Measured properties

Experiments find that Ba2ZnGe2OS6 (tetragonal, calculated from lattice parameters) has a density of 3.85 g/cm³.

Experiment gives (ZrO2)0.97(Y2O3)0.03 (ceramic, tetragonal) a density of 6.03 g/cm³.